Measured properties

Q: What defect level above the valence band has been measured for C (film, diamond, acceptor, carrier activation energy, homoepitaxial layer, for B)?
A: 0.37 eV.